Reported measurements

- SiO2 (high tridymite (β2), metastable, without inversion to cristobalite): melting point (experimental) 1670 °C
- ZrC (Fm-3m, B1): melting point (experimental) 3550 °C
- VC0.87 (Fm-3m, B1): melting point (experimental) 2648 °C
- H4P2O7: melting point (experimental) 71.5 °C
- CsBaCl3 (incongruent): melting point (experimental) 600 °C
- WO3 (oxidizing atmosphere): melting point (experimental) 1473 °C
- (Y2O3)0.999(ThO2)0.001 (ceramic, congruent): melting point (experimental) 2435 °C
- H6TeO6: melting point (experimental) 136 °C
- AlCl3 (sublimes below melting, at about 180 C): melting point (experimental) 193 °C
- NdPbBiS4 (congruent): melting point (experimental) 842 °C
- CaF2 (Fm-3m, fluorite): melting point (experimental) 1420 °C
- CoAs3: melting point (experimental) 942 °C
- Li (β): melting point (experimental) 180.6 °C
- Er2Ge2O7 (α): melting point (experimental) 1875 °C
- SiO2 (tridymite, metastable melting point): melting point (experimental) 1703 °C
- SrZrO3: melting point (experimental) 2800 °C